Laboratory data

Q: What unit cell has been measured for Ti3O5 (β (monoclinic), 298 K)?
A: b = 3.776 Å.

Q: What unit cell has been measured for Fe22Zn78 (F-43m, Γ1)?
A: a = 17.963 Å.